{"formula": "Ce", "source": "experimental", "melting point [°C]": 800}
{"formula": "SiFBr3", "source": "experimental", "melting point [°C]": -82.5}
{"formula": "MgCl2(H2O)6 (C2/m, bischofite, melts with decomposition)", "source": "experimental", "melting point [°C]": 117}
{"formula": "Pd", "source": "experimental", "melting point [°C]": 1552}